{"formula": "Co2SiO4 (elastic, 700 K)", "source": "experimental", "Debye temperature [K]": 538}
{"formula": "KCl (Fm-3m, NaCl structure, near 0 K, calorimetric, 0 K)", "source": "experimental", "Debye temperature [K]": 233}
{"formula": "TaNb2HfZrTi (Im-3m, polycrystal, bcc, calorimetric)", "source": "experimental", "Debye temperature [K]": 194}
{"formula": "KBr (mean value fitted over temperature range, calorimetric, 79 to 417 K)", "source": "experimental", "Debye temperature [K]": 177}
{"formula": "CdIn2S4 (effective value at the stated temperature, calorimetric, 150 K)", "source": "experimental", "Debye temperature [K]": 422}
{"formula": "Ba8Cu6Ge40 (powder, diffraction)", "source": "experimental", "Debye temperature [K]": 283}
{"formula": "Kr (solid, from low-temperature T^3 limit, calorimetric)", "source": "experimental", "Debye temperature [K]": 72}
{"formula": "Cd (from elastic constants, elastic)", "source": "experimental", "Debye temperature [K]": 168}